Measured properties

compound & method & thermal conductivity [W/(m K)] \\
\hline
Ge (n-type doped bare substrate, 300 K) & experiment & 58.4 \\
In (273 K) & experiment & 86.6 \\
BiCuSeO (lattice part, undoped, 298 K) & experiment & 0.52 \\
Zn (pure, 373 K) & experiment & 105 \\
Pd (293 K) & experiment & 68.2 \\
Ag (film, electrodeposited coating, approximate) & experiment & 427 \\
CuI (F-43m, sphalerite) & experiment & 1.68 \\
LiSrAlF6 (Cr-doped laser crystal) & experiment & 3.09 \\
K (330.4 K) & experiment & 90.4 \\
Ag (273 K) & experiment & 444 \\
VN (fcc) & experiment & 11.3 \\
Al73Pd22.9Mn4.1 (ξ', 298 K) & experiment & 8.6 \\
Nd3S4 (approximate, 700 K) & experiment & 3.64 \\
Mg (as-fabricated, 293 K) & experiment & 167 \\
Sn (273 K) & experiment & 68.2 \\
Pt (283 to 370 K) & experiment & 77.86 \\
C (graphite, pyrolytic, in the basal plane, 400 K) & experiment & 1390 \\
Ga2Se3 (defect zinc blende, lattice part) & experiment & 0.51 \\
Nb2AlC (ceramic) & experiment & 20 \\
Si3N4 (ceramic, sintered reaction-bonded, Y2O3 and MgO additives, post-sintered 24 h at 1900 C) & experiment & 133 \\
Fe0.65Ni0.35 (Fm-3m, fcc, 298 K) & experiment & 10.5 \\
W (commercially pure, 293 K) & experiment & 167 \\
Al (400 K) & experiment & 239.9 \\
Cu0.84Au0.16 (total conductivity, 90 K) & experiment & 31 \\
Tm (in the basal plane, 150 K) & experiment & 12.6 \\
H2O (ice, 273.05 K) & experiment & 2.16 \\
Al2O3 (ceramic, substrate ceramic, density 3.76 g/cm3) & experiment & 24 \\
Be (298 K) & experiment & 216 \\
SiO2 (amorphous, fused silica, 500 K) & experiment & 1.62 \\
ZnO (ceramic, 0% porosity, 298 K) & experiment & 35 \\
LiSrAlF6 (Cr-doped laser crystal, along c, 298 K) & experiment & 3.3 \\
SiO2 (amorphous, film, evaporated, low density 1810 kg/m3, 298 K) & experiment & 0.69 \\